Experimental results

## Xe (fcc, for Xe)
Experimental results
activation energy of diffusion: 31 kJ/mol

## Sn (for Sn, in the basal plane)
Experimental results
activation energy of diffusion: 105 kJ/mol

## Be (for Ni, 1073 to 1523 K)
Experimental results
activation energy of diffusion: 243 kJ/mol

## W (Im-3m, bcc, for W)
Experimental results
activation energy of diffusion: 520 kJ/mol